Measured properties

BaTbO3 (R-3m) | lab-measured | magnetic order antiferromagnetic
Mn1.80Co0.20Sb (P4/nmm, Mn2Sb type, tetragonal, ferrimagnetic above exchange inversion temperature) | lab-measured | magnetic order antiferromagnetic
Pr (fcc) | lab-measured | magnetic order ferromagnetic
Pr0.67Ba0.22Sr0.11Mn0.95Fe0.05O3 (Pnma, orthorhombic perovskite) | lab-measured | magnetic order ferromagnetic
FePd (Fm-3m, disordered fcc, atomically disordered) | lab-measured | magnetic order ferromagnetic
GdAuGa | lab-measured | magnetic order antiferromagnetic
FeBO3 (with weak ferromagnetism) | lab-measured | magnetic order antiferromagnetic
Ho (spiral antiferromagnetic at higher temperature) | lab-measured | magnetic order ferromagnetic
Y2Ir2O7 (Fd-3m, pyrochlore) | lab-measured | magnetic order antiferromagnetic
BaFe12O19 (M type) | lab-measured | magnetic order ferrimagnetic
DyCu2Si2 | lab-measured | magnetic order antiferromagnetic
Pr0.65Ca0.28Sr0.07MnO3 (zero magnetic field, charge ordered insulating) | lab-measured | magnetic order antiferromagnetic
Cr0.847Fe0.153 (polycrystal) | lab-measured | magnetic order antiferromagnetic
MnFe0.5Cr1.5O4 (Fd-3m, spinel) | lab-measured | magnetic order ferrimagnetic
MnO (rhombohedrally distorted cubic) | lab-measured | magnetic order antiferromagnetic
YBa2Cu3O6.3 | lab-measured | magnetic order antiferromagnetic
RbFe11O17 (P63/mmc, beta-alumina type) | lab-measured | magnetic order antiferromagnetic
EuFe2As2 (spin-density wave, orthorhombic below the transition) | lab-measured | magnetic order antiferromagnetic
Pr (P63/mmc, double hcp, sinusoidal, moments normal to c) | lab-measured | magnetic order antiferromagnetic
CsFeF3 (P63/mmc, 6H) | lab-measured | magnetic order ferrimagnetic
CrF3 (canted, weak spontaneous magnetisation below Néel temperature) | lab-measured | magnetic order antiferromagnetic
KCuF3 (perovskite, linear-chain antiferromagnetism along [001]) | lab-measured | magnetic order antiferromagnetic
DyMn4Al8 | lab-measured | magnetic order antiferromagnetic
FeBO3 (canted, weak ferromagnetism) | lab-measured | magnetic order antiferromagnetic